Experimental results

formula	density (measured) [g/cm³]
Co (α, hcp, 293 K)	8.9
CrSi2	4.978
Ti3O5 (C2/m, high-temperature monoclinic (anosovite-like), X-ray density, metastable at room temperature, 298 K)	4.11
Cu2O (Pn-3m, cuprite, specific gravity)	6.1
Mn3(AsO4)(OH)4 (Pnma, flinkite, measured specific gravity)	3.87
Ag6HgSiSe6 (orthorhombic, γ-phase, calculated from X-ray cell)	6.929
NdVO3 (perovskite, from unit-cell volume)	6.868
Pr (α, 293 K)	6.776
Tm3Fe5O12 (Ia-3d, garnet)	6.94
V3B4 (given as specific gravity)	5.5
Mg(OH)2 (P-3m1, brucite, from unit cell)	2.377
TbBr3	4.67
Mo (commercial purity, 298 K)	10.22
SiC (reinforcing fibre)	3.2
NaF	2.8
Na2B4O7(H2O)10 (borax, monoclinic)	1.71